{"formula": "FeCl3 (fcc, metastable form, 160-260 K)", "source": "experimental", "unit cell": "a = 9.46 Å"}
{"formula": "K0.30MoO3 (blue bronze)", "source": "experimental", "unit cell": "a = 18.25 Å, b = 7.56 Å, c = 9.85 Å"}
{"formula": "Ni50Mn36Sn14 (martensite)", "source": "experimental", "unit cell": "a = 8.617 Å, b = 5.702 Å, c = 4.359 Å"}
{"formula": "LiNiO2 (O3)", "source": "experimental", "unit cell": "a = 2.878 Å, c = 14.19 Å"}
{"formula": "Ga (orthorhombic, 298 K)", "source": "experimental", "unit cell": "a = 4.526 Å, b = 4.52 Å, c = 7.66 Å"}
{"formula": "Bi4Ti3O12 (ferroelectric monoclinic B1a1)", "source": "experimental", "unit cell": "a = 5.45 Å, b = 5.406 Å, c = 32.832 Å"}
{"formula": "In2O3 (film, cubic, spray-pyrolysed, 0.035 mol/l In in solution)", "source": "experimental", "unit cell": "a = 10.05 Å"}
{"formula": "VS (hexagonal)", "source": "experimental", "unit cell": "a = 3.34 Å, c = 5.79 Å"}